Task: give the experimental result for Mg2SiO4 (ceramic, at 1 MHz, bulk density 2.8 g/cm3).
Answer: static permittivity 6

Task: give the experimental result for GdTiNbO6 (ceramic, at 7.27 GHz).
Answer: static permittivity 20

Q: What static permittivity has been measured for Na0.75Cd0.125NbO3 (ceramic, poled ceramic, along poling axis (eps33))?
A: 2000.

Task: give the experimental result for AlN (packaging-grade ceramic).
Answer: static permittivity 8.5

Q: What static permittivity has been measured for ZnS (P63mc, wurtzite, unclamped, along c)?
A: 8.57.

Task: give the experimental result for PbFe0.5Nb0.5O3 (ceramic, perovskite, at 1 kHz, 93.9% dense, sintered at 1150 C, 298 K).
Answer: static permittivity 4826

Task: give the experimental result for TlCl (cubic).
Answer: static permittivity 32.7

Task: give the experimental result for Bi0.5Na0.5TiO3 (film, eps33, at 10 or 100 kHz).
Answer: static permittivity 171

Task: give the experimental result for PbMg0.2367Nb0.4733Ti0.29O3 (ceramic, undoped).
Answer: static permittivity 2159

Task: give the experimental result for Ba3MgTa2O9 (ceramic, perovskite, 1% Mn added, at 10.5 GHz).
Answer: static permittivity 25

Task: give the experimental result for Na0.5K0.5NbO3 (film, pulsed laser deposited film).
Answer: static permittivity 480

Q: What static permittivity has been measured for NaCl (at 10 GHz, 358 K)?
A: 5.97.

Task: give the experimental result for Pb5Ge3O11 (298 K).
Answer: static permittivity 40

Q: What static permittivity has been measured for Al0.85Sc0.15N (P63mc, film, wurtzite, c-textured sputtered film, along c)?
A: 14.1.

Q: What static permittivity has been measured for La2CuO4 (low temperature, in the basal plane)?
A: 50.

Q: What static permittivity has been measured for Sr2Nb2O7 (component 11, at 1 kHz, along a, 298 K)?
A: 75.

Task: give the experimental result for Al2O3 (sapphire, one of two anisotropic values).
Answer: static permittivity 11.6

Task: give the experimental result for Al2O3 (amorphous, film).
Answer: static permittivity 8

Task: give the experimental result for As2S3 (amorphous, 1 kHz to 1 MHz).
Answer: static permittivity 8.1

Task: give the experimental result for NaI (Fm-3m, NaCl type).
Answer: static permittivity 7.28

Task: give the experimental result for BaTi0.3Ga0.35Nb0.35O3 (ceramic, microwave frequency).
Answer: static permittivity 47

Q: What static permittivity has been measured for Bi0.3995Na0.3995Ba0.051Sr0.15Ti0.85Al0.075Ta0.075O3 (ceramic, 298 K)?
A: 1460.

Q: What static permittivity has been measured for Cu2O (Pn-3m, cuprite, at 0.1 MHz, 298 K)?
A: 7.6.

Task: give the experimental result for Bi2O3 (at 2 MHz, 298 K).
Answer: static permittivity 18.2

Q: What static permittivity has been measured for Al2SiO5 (kyanite)?
A: 7.8.

Task: give the experimental result for Zr0.8Sn0.2TiO4 (ceramic, microwave, porosity below 0.1%).
Answer: static permittivity 37

Q: What static permittivity has been measured for BN (film, hexagonal, sputtered film, at 0.1 MHz, 293 K)?
A: 3.8.

Task: give the experimental result for K2Ni(SO4)2(H2O)6 (first principal value, monoclinic crystal).
Answer: static permittivity 7.06

Task: give the experimental result for PbTiO3 (ceramic, approximate).
Answer: static permittivity 200

Q: What static permittivity has been measured for K0.46Bi0.46Ba0.08TiO3 (ceramic, tetragonal, at 10 kHz, lossy, tan delta 0.260, 298 K)?
A: 418.

Q: What static permittivity has been measured for Ca0.7Nd0.3Ti0.7Al0.3O3 (Pnma, ceramic, orthorhombic perovskite, at microwave frequencies, sintered at 1350 °C)?
A: 43.

Task: give the experimental result for CsF (Fm-3m, NaCl structure, 200 K).
Answer: static permittivity 7.77